Reported measurements

Experiments find that Ni ((111) face, initial heat, given as desorption activation energy, for O2) has a heat of adsorption of 470 kJ/mol.
Experiment gives Ni ((100) face, initial heat, dissociative adsorption, for NO) a heat of adsorption of 400 kJ/mol.
Experiment gives Ti (polycrystal, zero coverage limit, for CO2, 298 K) a heat of adsorption of 787 kJ/mol.
Experiments find that Rh ((100) face, desorption activation energy, zero-coverage limit, for CO) has a heat of adsorption of 139 kJ/mol.
Experiment gives Ir ((100) face, for N2) a heat of adsorption of 34 kJ/mol.
Experiments find that Ni (polycrystal, zero coverage limit, for O2, 298 K) has a heat of adsorption of 500 kJ/mol.
Experiments find that Ni (chemisorption, for N2) has a heat of adsorption of 42 kJ/mol.
Experiment gives Mo (polycrystal, low coverage, for H2, 298 K) a heat of adsorption of 170 kJ/mol.
Experiments find that Pt ((100) face, fcc, approximate average of reported low-coverage values, for H2) has a heat of adsorption of 79 kJ/mol.
Experiments find that Ir ((110) face, initial heat, low coverage, for H2) has a heat of adsorption of 77 kJ/mol.
Experiments find that NaBr ((100) face, for Kr) has a heat of adsorption of 10 kJ/mol.
Experiment gives W (physisorption on tungsten filament, for Kr) a heat of adsorption of 18 kJ/mol.
Experiment gives Ge (integral heat of adsorption, for O2) a heat of adsorption of 510 kJ/mol.
Experiment gives CsCl (second-law, tracer amounts, for SbCl5) a heat of adsorption of 39 kJ/mol.
Experiments find that Si (polycrystal, low coverage, for O2, 298 K) has a heat of adsorption of 870 kJ/mol.
Experiment gives C (graphite, for Ar) a heat of adsorption of 8.9 kJ/mol.
Experiments find that Pt (dissociative adsorption, for O2) has a heat of adsorption of 280 kJ/mol.
Experiments find that Co ((10-10) face, hcp, initial or plateau value at low coverage, for H2) has a heat of adsorption of 80 kJ/mol.
Experiment gives Fe (film, initial heat, condensed metal film, for C2H4) a heat of adsorption of 272 kJ/mol.
Experiments find that BaSO4 (powder, n-hexane, low coverage, for C6H14) has a heat of adsorption of 47 kJ/mol.
Experiments find that Ge (for H2) has a heat of adsorption of 145 kJ/mol.
Experiments find that Pt ((111) face, beta2 state, low coverage, approximate, for H2) has a heat of adsorption of 39 kJ/mol.
Experiments find that Fe (polycrystal, low coverage, for N2, 298 K) has a heat of adsorption of 168 kJ/mol.
Experiment gives Cr (initial heat of chemisorption, for H2) a heat of adsorption of 188 kJ/mol.
Experiments find that Nb (polycrystal, zero coverage limit, for O2, 298 K) has a heat of adsorption of 870 kJ/mol.
Experiments find that Ir ((321) face, fcc, initial (maximum) heat, for Xe, 124 K) has a heat of adsorption of 33 kJ/mol.
Experiments find that Cr2O3 ((001) face, physisorbed state at lower temperature, for CO) has a heat of adsorption of 28 kJ/mol.
Experiment gives Mn (for CO, 298 K) a heat of adsorption of 335 kJ/mol.
Experiments find that SiO2 (quartz, hydroxylated surface, very low coverage, for Hg) has a heat of adsorption of 42 kJ/mol.